Laboratory data

KH2PO4 (orthorhombic, phase below -151.19 C) was studied experimentally, and its unit cell equals a = 10.52 Å, b = 10.44 Å, c = 6.9 Å.